Laboratory data

In the laboratory, PbAgSbS3 (freieslebenite, shortest bond, for Sb-S) shows a bond length of 2.46 Å. In the laboratory, MgSO4(H2O)4 (shortest metal-oxygen distance in octahedron, for Mg-O) shows a bond length of 2.053 Å. In the laboratory, AgMo6S8 (R-3, rhombohedral, shortest distance from M atom in site 1, for Ag-S) shows a bond length of 2.407 Å. According to lab measurements, KCuF3 (shortest of three Cu-F distances, for Cu-F) has a bond length of 1.89 Å. According to lab measurements, Mn3Al2Si3O12 (Ia-3d, garnet, tetrahedral Z site, for Si-O) has a bond length of 1.636 Å. In the laboratory, USi (Pnma, orthorhombic, 7 Si neighbours of U, for U-Si) shows a bond length of 2.98 Å. In the laboratory, BaS (for Ba-S) shows a bond length of 3.17 Å. According to lab measurements, Mg2SiO4 (Pnma, forsterite, Si-O(2) bond, for Si-O, 1323 K) has a bond length of 1.655 Å. In the laboratory, Sr3(P3O9)2(H2O)7 (Pnma, mean over 9-coordinate Sr site, for Sr-O) shows a bond length of 2.66 Å. In the laboratory, Nb5Ge3 (I4/mcm, W5Si3 type, shortest, Nb(1) chains along c, for Nb-Nb) shows a bond length of 2.568 Å. In the laboratory, ReB2 (for B-B) shows a bond length of 1.821 Å. According to lab measurements, BaS (Fm-3m, NaCl type, for Ba-S) has a bond length of 3.19 Å. In the laboratory, ZnS (F-43m, zincblende, for Zn-S) shows a bond length of 2.345 Å. In the laboratory, K (Im-3m, bcc, for K-K, 298 K) shows a bond length of 4.63 Å. In the laboratory, Al3Ba10Ge7 (P63/mcm, for Al-Ge) shows a bond length of 2.5 Å. According to lab measurements, Na0.792K0.008Ba0.2Nb0.8Ti0.2O3 (ceramic, cubic, for Na-O) has a bond length of 2.7974 Å. In the laboratory, (H3O(H2O)3)2Tc6Br11 (P21/c, bridging Br, for Tc-Br) shows a bond length of 2.46 Å. According to lab measurements, Co3(AsO4)2 (P21/c, shortest Co-O at Co(1) site, for Co-O) has a bond length of 1.991 Å. According to lab measurements, NbF5 (four shorter of six M-F distances in octahedron, for Nb-F) has a bond length of 1.77 Å. In the laboratory, V4O7 (Magnéli, insulating phase, V1-V2 sites, insulating phase, for V-V, 120 K) shows a bond length of 2.78 Å. In the laboratory, InP (F-43m, zinc-blende, for In-P, 300 K) shows a bond length of 2.54 Å. In the laboratory, Br2 (solid, for Br-Br) shows a bond length of 2.27 Å. In the laboratory, InN (P63mc, wurtzite, for In-N) shows a bond length of 2.13 Å. According to lab measurements, MgSiO3 (R-3, ilmenite, mean of six, for Si-O) has a bond length of 1.799 Å. According to lab measurements, Sr(OH)2(H2O)8 (for O-H) has a bond length of 0.99 Å. In the laboratory, Sr2IrO4 (I41/acd, powder, tetragonal, in-plane Ir-O1, for Ir-O) shows a bond length of 1.987 Å. In the laboratory, RhP3 (Im-3, skutterudite, shorter edge of anion ring, for P-P, 298 K) shows a bond length of 2.23 Å. According to lab measurements, NaNiF3 (Cmcm, post-perovskite (CaIrO3 type), average over octahedron, for Ni-F) has a bond length of 2.005 Å. According to lab measurements, MgCO3 (R-3c, calcite type, for C-O) has a bond length of 1.285 Å. According to lab measurements, Cr2O3 (R-3c, eskolaite, longer of two Cr-O distances (3x), for Cr-O) has a bond length of 2.02 Å. According to lab measurements, ZnO (microwire, three equivalent off-axis bonds, for Zn-O) has a bond length of 1.973 Å. In the laboratory, CoSb2 (P21/c, arsenopyrite type, anion-anion bond, for Sb-Sb, 298 K) shows a bond length of 2.82 Å.